When Pd (298 K) is measured, the standard entropy is 38 J/(mol K). Researchers measured ZrCl4 (298 K) and found that its standard entropy is 182 J/(mol K). When Fe4N is measured, the standard entropy is 156 J/(mol K). Researchers measured NaAlSi2O6 (C2/c, jadeite, assessed for consistency with phase equilibria, 298 K) and found that its standard entropy is 134 J/(mol K).